Reported measurements

When K3MoOS3Cl (at 1320 nm, orthorhombic, d32, magnitude; sign opposite to d33) is measured, the second-harmonic coefficient is 1.24 pm/V.
When LiNbO3 (at 1064 nm, d33) is measured, the second-harmonic coefficient is -27 pm/V.
Researchers measured HgGa2S4 (at 1064 nm, d31) and found that its second-harmonic coefficient is 6.7 pm/V.
Researchers measured InPS4 (at 1064 nm, tetragonal, d31) and found that its second-harmonic coefficient is 25.6 pm/V.
When KB5O8(H2O)4 (at 532.1 nm, d33) is measured, the second-harmonic coefficient is 0.05 pm/V.
Researchers measured SiC (at 1064 nm, hexagonal, d33) and found that its second-harmonic coefficient is -14.4 pm/V.
Researchers measured LiNbO3 (d21) and found that its second-harmonic coefficient is -2.1 pm/V.
When RbTiOPO4 (d33) is measured, the second-harmonic coefficient is 17.3 pm/V.
Researchers measured RbH2AsO4 (at 694.3 nm, d36) and found that its second-harmonic coefficient is 0.45 pm/V.
When BiB3O6 (d23) is measured, the second-harmonic coefficient is 1.3 pm/V.
When Ca4GdO(BO3)3 (at 1064.2 nm, d31) is measured, the second-harmonic coefficient is 0.2 pm/V.
When SrS2O6(H2O)4 (at 694.3 nm, trigonal, d11) is measured, the second-harmonic coefficient is 0.06 pm/V.
Researchers measured LiGaS2 (d31, for mid-IR use) and found that its second-harmonic coefficient is 5.7 pm/V.
When CdHg(SCN)4 (at 1060 nm, tetragonal, d31) is measured, the second-harmonic coefficient is 6.61 pm/V.
When PbNb4O11 (at 1064.2 nm, d31, point group mm2) is measured, the second-harmonic coefficient is 6.5 pm/V.
Researchers measured SiO2 (quartz, d14) and found that its second-harmonic coefficient is 0.009 pm/V.
Researchers measured AgI (at 1318 nm, hexagonal, d33) and found that its second-harmonic coefficient is -16.8 pm/V.
Researchers measured KNbO3 (at 1064.2 nm, d31, point group mm2) and found that its second-harmonic coefficient is -12.88 pm/V.
Researchers measured KB5O8(H2O)4 (at 500 nm, orthorhombic, d31) and found that its second-harmonic coefficient is 0.04 pm/V.
Researchers measured CuGaS2 (at 10600 nm, tetragonal, d36) and found that its second-harmonic coefficient is 9 pm/V.
When ZnGeP2 (at 10600 nm, d25) is measured, the second-harmonic coefficient is 69 pm/V.
When BiB3O6 (d132, full tensor notation) is measured, the second-harmonic coefficient is 2.4 pm/V.
When LiIO3 (at 1064.2 nm, d31, relative to quartz d11) is measured, the second-harmonic coefficient is -4.96 pm/V.
Researchers measured LiNbO3 (R3c, at 1060 nm, d22, near-stoichiometric) and found that its second-harmonic coefficient is 2.5 pm/V.
Researchers measured CdSe (d33) and found that its second-harmonic coefficient is 36 pm/V.
Researchers measured TeO2 (at 1064 nm, tetragonal, d14) and found that its second-harmonic coefficient is 0.61 pm/V.
Researchers measured ZnTe (at 10600 nm, d14) and found that its second-harmonic coefficient is 92.2 pm/V.
Researchers measured LiNbO3 and found that its second-harmonic coefficient is -2.1 pm/V.
When Gd2(MoO4)3 (at 1064 nm, d31) is measured, the second-harmonic coefficient is -2.49 pm/V.
When LiNbO3 (at 852 nm, d33) is measured, the second-harmonic coefficient is 25.7 pm/V.
Researchers measured K3MoOS3Cl (at 1320 nm, orthorhombic, d15, magnitude; sign opposite to d33) and found that its second-harmonic coefficient is 0.93 pm/V.
Researchers measured CsH2AsO4 (at 690 nm, d36) and found that its second-harmonic coefficient is 0.32 pm/V.